Experimental results

Fe1.4Cr0.6ZrH3.1 (P63/mmc) | measured | unit cell a = 5.327 Å, c = 8.701 Å
Mg2SiO4 (β (modified spinel)) | measured | unit cell a = 5.71 Å, b = 11.45 Å, c = 8.248 Å